Reported measurements

Measurements on Fe (Im-3m, bcc, 298 K) yield a saturation magnetisation of 2.15 T.
Measurements on NiFe2O4 (Fd-3m, inverse spinel, saturation flux density, 290 K) yield a saturation magnetisation of 0.3 T.
By experiment, one obtains for GdFe2 (amorphous, 300 K) a saturation magnetisation of 0.475 T.
Measurements on Ni0.78Fe0.22 (approximate composition, typical value) yield a saturation magnetisation of 1.08 T.
By experiment, one obtains for Fe80P16B1C3 (amorphous) a saturation magnetisation of 1.5 T.
Measurements on Co17Gd2 (298 K) yield a saturation magnetisation of 0.73 T.
By experiment, one obtains for Mg0.5Ni0.5Fe2O4 (polycrystal, spinel, 293 K) a saturation magnetisation of 0.151 T.
Measurements on Co2FeSi (Fm-3m, L21) yield a saturation magnetisation of 1.508 T.